Measured properties

Task: give the experimental result for Si0.49Ge0.51 (300 K).
Answer: elastic constant C11 138 GPa

Q: What elastic constant C11 has been measured for GaSb (F-43m, zinc blende)?
A: 91 GPa.

Task: give the experimental result for SiO2 (β, hexagonal, adiabatic, high-temperature phase).
Answer: elastic constant C11 117 GPa

Task: give the experimental result for BaTiO3 (tetragonal, constant electric field).
Answer: elastic constant C11 243 GPa

Task: give the experimental result for CaCO3 (R-3c, calcite, 298 K).
Answer: elastic constant C11 148 GPa

Task: give the experimental result for ZnO (300 K).
Answer: elastic constant C11 207 GPa

Task: give the experimental result for Ti0.9064Cr0.0936 (β, brine quenched, 298 K).
Answer: elastic constant C11 133 GPa

Q: What elastic constant C11 has been measured for ZnO (hexagonal)?
A: 210 GPa.

Q: What elastic constant C11 has been measured for Pd?
A: 234 GPa.

Q: What elastic constant C11 has been measured for Ag (adiabatic, 298 K)?
A: 124 GPa.

Q: What elastic constant C11 has been measured for SiO2 (amorphous, fused silica)?
A: 78 GPa.

Task: give the experimental result for Ni3Ge (Pm-3m, L12).
Answer: elastic constant C11 263 GPa

Task: give the experimental result for AlSb.
Answer: elastic constant C11 88 GPa

Q: What elastic constant C11 has been measured for SiO2 (α-quartz, 293 K)?
A: 87 GPa.

Task: give the experimental result for AgCl (300 K).
Answer: elastic constant C11 59 GPa

Q: What elastic constant C11 has been measured for Dy (P63/mmc, α, hcp, adiabatic, 298 K)?
A: 75 GPa.

Q: What elastic constant C11 has been measured for Nb?
A: 253 GPa.

Task: give the experimental result for KCl (500 K).
Answer: elastic constant C11 34 GPa